formula, source, Poisson's ratio
"B2O3 (amorphous, 298 K)", measured, 0.29
NbC (2200 K), measured, 0.25
"B4C (ceramic, dense single-phase, 298 K)", measured, 0.2
H2O (ice), measured, 0.31